compound, source, Schottky barrier for holes [eV]
"GaN (p-type, Ti/Al gate stack, before 800 C anneal, with Ti)", experimental, 2.08
"Ge (p-type, sputtered, annealed at 350 C, 1 nm Ti-Ge-N interlayer, with TiN)", experimental, 0.5
"GaAs ((100) face, 8e+16 carriers per cm³, p-type, clean oxide-free interface, image force corrected, with Al)", experimental, 0.61
"Si (p-type, with Al)", experimental, 0.4
GaS (with Au), experimental, 0.75
"GaSb (p-type, with Au)", experimental, 0.1
"Si (p-type, with MoSi2)", experimental, 0.55
"CuInSe2 (I-42d, chalcopyrite, effective barrier height, with In)", experimental, 0.62